Reported measurements

- MgO (Fm-3m, periclase, adiabatic modulus, 298 K): pressure derivative of the bulk modulus (experimental) 4.5
- LiCl: pressure derivative of the bulk modulus (experimental) 4.71
- Al (298 K): pressure derivative of the bulk modulus (experimental) 5.31
- Si (298 K): pressure derivative of the bulk modulus (experimental) 4.237
- MgO (adiabatic, 300 K): pressure derivative of the bulk modulus (experimental) 4.13
- CoO (Fm-3m, halite, 298 K): pressure derivative of the bulk modulus (experimental) 3.9
- LiBr: pressure derivative of the bulk modulus (experimental) 4.63
- Mo: pressure derivative of the bulk modulus (experimental) 4.2
- BaSe: pressure derivative of the bulk modulus (experimental) 6
- RbCl (Fm-3m, rock salt, adiabatic, 295 K): pressure derivative of the bulk modulus (experimental) 5.48
- Fe2O3 (R-3c, hematite, adiabatic): pressure derivative of the bulk modulus (experimental) 4.5
- WC: pressure derivative of the bulk modulus (experimental) 4.65
- Si: pressure derivative of the bulk modulus (experimental) 4.11
- LiF (powder, equation-of-state fit): pressure derivative of the bulk modulus (experimental) 4.3
- Al: pressure derivative of the bulk modulus (experimental) 4.75
- BeO (P63mc, wurtzite (bromellite)): pressure derivative of the bulk modulus (experimental) 5.1